Measured properties

CdTe (film, acceptor, p-type conducting film, for Sb, 1.6 K) | lab-measured | defect level above the valence band 65 meV
GaP (acceptor, P site, low concentration, for Ge) | lab-measured | defect level above the valence band 265 meV
GaP (2.1e+16 carriers per cm³, acceptor, thermal, compensating donors 1.1e16 cm-3, for C) | lab-measured | defect level above the valence band 48.7 meV
GaN (P63mc, wurtzite, acceptor binding energy, from temperature dependence, for Mg) | lab-measured | defect level above the valence band 172 meV
ZnO (film, acceptor, lightly P-doped, tentative assignment, using 42 meV donor energy, for P_Zn-2V_Zn complex) | lab-measured | defect level above the valence band 339 meV
SiC (deep boron centre, for B) | lab-measured | defect level above the valence band 650 meV
Ga2O3 (C2/m, β, acceptor, hydrogen annealed, for hydrogen-decorated Ga vacancy) | lab-measured | defect level above the valence band 42 meV
GaN (film, acceptor, activation energy, Mg and O codoped, hole concentration up to 2e18 cm-3, for Mg) | lab-measured | defect level above the valence band 135 meV
Ga2O3 (C2/m, β, shallow acceptor, H-doped, Ga vacancy-hydrogen complex, for H) | lab-measured | defect level above the valence band 42 meV
MoS2 (acceptor, attributed to MoSxO3-x clusters, approximate, for O) | lab-measured | defect level above the valence band 214 meV
CdTe (substitutional acceptor, for Li) | lab-measured | defect level above the valence band 57.8 meV
CuInS2 (acceptor, for Cu vacancy) | lab-measured | defect level above the valence band 100 meV
Ge (acceptor ionization energy, for Tl) | lab-measured | defect level above the valence band 13 meV
Si (deep level, hole trap, for Na) | lab-measured | defect level above the valence band 350 meV
GaP (acceptor on P site, ground state, for Si) | lab-measured | defect level above the valence band 204 meV
GaN (film, acceptor, from conduction band-to-acceptor transition, strained layer, for Mg, 60 K) | lab-measured | defect level above the valence band 224 meV
ZnO (film, acceptor, activation energy at N 2e20 cm-3, for N) | lab-measured | defect level above the valence band 100 meV
CdTe (acceptor, Cd site, for Ag) | lab-measured | defect level above the valence band 107.5 meV
GaAs (acceptor, As site, low concentration, for Si) | lab-measured | defect level above the valence band 34.8 meV
Ge (acceptor, neutral, substitutional, for Al) | lab-measured | defect level above the valence band 10.8 meV
InP (shallow acceptor, for Mg) | lab-measured | defect level above the valence band 41 meV
ZnO (acceptor, O site, for P) | lab-measured | defect level above the valence band 130 meV
GaP (acceptor, Ga site, for Cd) | lab-measured | defect level above the valence band 94 meV
Si (acceptor, 0/-, substitutional, for Ga) | lab-measured | defect level above the valence band 71 meV
GaAs (acceptor, Sn on As site, for Sn) | lab-measured | defect level above the valence band 167 meV
Si (acceptor, ionization energy, for B) | lab-measured | defect level above the valence band 44.5 meV
CdTe (acceptor, Cd site, for Au) | lab-measured | defect level above the valence band 263 meV
Ge (singly ionized double acceptor, for Cd, 20 K) | lab-measured | defect level above the valence band 160 meV
GaP (acceptor, Ga site, low temperature, for Mg) | lab-measured | defect level above the valence band 60 meV
ZnSe (acceptor, approximate, for N) | lab-measured | defect level above the valence band 110 meV
Si (acceptor, for In) | lab-measured | defect level above the valence band 153 meV
CdTe (acceptor, A center, Br on Te site, for Cd vacancy-Br complex) | lab-measured | defect level above the valence band 119 meV